Experimental results

Task: give the experimental result for Pb16Sb18S43 (playfairite, 50 g load).
Answer: Vickers hardness 154 kgf/mm²